Laboratory data

## KCl (Fm-3m, NaCl structure, 290 K)
Experimental results
linear thermal expansion coefficient: 37 10⁻⁶/K